Laboratory data

- YBa2Cu3O6.98 (film, c-oriented on MgO, oxygen content inferred from c): unit cell (measured) c = 11.69 Å
- LaCrO3 (perovskite): unit cell (measured) a = 3.88 Å
- Mn2SnO4 (Fd-3m, spinel, stoichiometric preparation): unit cell (measured) a = 8.879 Å
- CuInTe2 (tetragonal): unit cell (measured) a = 6.179 Å, c = 12.36 Å
- USiO4 (I41/amd, coffinite (zircon type), 298 K): unit cell (measured) a = 6.995 Å, c = 6.263 Å
- BaBe2Si2O7 (barylite): unit cell (measured) a = 9.79 Å, b = 11.65 Å, c = 4.63 Å
- Na3AlF6 (powder, monoclinic, precipitated at Na:Al:F = 3:1:10): unit cell (measured) a = 5.42 Å, b = 5.58 Å, c = 7.769 Å
- Al(OH)3 (nordstrandite): unit cell (measured) a = 8.758 Å, b = 5.069 Å, c = 10.244 Å
- K6(Sb12O18)(SbS3)2 (cetineite, formula omits disordered guest ions and water in channels): unit cell (measured) a = 14.318 Å, c = 5.633 Å
- Cd9(SO4)2(OH)14: unit cell (measured) a = 6.9 Å, c = 15 Å
- K (Im-3m, bcc, 293 K): unit cell (measured) a = 5.321 Å
- In (I4/mmm, tetragonal, In type): unit cell (measured) a = 4.599 Å, c = 4.947 Å